Values from experiment

compound & method & bond length [Å] \\
\hline
C (amorphous, film, a-C, sp2-bonded amorphous carbon, sp3 fraction 0%, for C-C) & experiment & 1.42 \\